| formula | hyperfine field [T], measured |
|---|---|
| SrFe12O19 (P63/mmc, powder, M-type hexaferrite, maximum hyperfine field in fitted spectrum, for Fe, 293 K) | 52 |
| Fe3Ga (Fm-3m, DO3, A site, extrapolated to 0 K, for Fe, 0 K) | 23 |